Reported measurements

composition & method & refractive index \\
\hline
Na0.702Ca0.298Al1.298Si2.702O8 (at 589 nm, plagioclase (oligoclase), high-temperature, greatest principal value) & experiment & 1.6 \\
ZnO (at 633 nm, highly conductive sample, 2.67 S/cm, along c) & experiment & 2 \\
CaCO3 (at 589 nm, vaterite, along c) & experiment & 1.7 \\
NaFe9(PO4)6(OH)10(H2O)5 (at 589 nm, kidwellite, monoclinic, single value for biaxial mineral) & experiment & 1.8 \\